Measured properties

[lab-measured] (NH4)2H6CeMo12O42(H2O)12 (R-3, X-ray density): density = 3.3 g/cm³
[lab-measured] Ag0.84Nd3GeS7 (hexagonal, calculated from X-ray cell): density = 5.245 g/cm³
[lab-measured] FeCO3 (R-3c, siderite, specific gravity of natural mineral): density = 3.85 g/cm³
[lab-measured] NH4Ga(SO4)2(H2O)12 (alum): density = 1.77 g/cm³
[lab-measured] Kr (Fm-3m, fcc): density = 3.07 g/cm³
[lab-measured] Ag2BaSnS4 (orthorhombic): density = 5.022 g/cm³
[lab-measured] FeAsS (arsenopyrite, specific gravity of mineral): density = 6.05 g/cm³
[lab-measured] Fe (listed as specific gravity): density = 7.9 g/cm³
[lab-measured] SiC (α (hexagonal)): density = 3.21 g/cm³
[lab-measured] Ba (bcc, 293 K): density = 3.6 g/cm³
[lab-measured] Th(SO4)2: density = 4.23 g/cm³
[lab-measured] Ca3Si2O7(H2O)3 (tobermorite): density = 2.44 g/cm³
[lab-measured] Dy2O3 (cubic): density = 8.3 g/cm³
[lab-measured] Th (Fm-3m, α (fcc), theoretical density from lattice constant, 298 K): density = 11.72 g/cm³
[lab-measured] Lu2O3 (cubic, Eu-doped scintillator host): density = 9.4 g/cm³
[lab-measured] La2C3: density = 6.08 g/cm³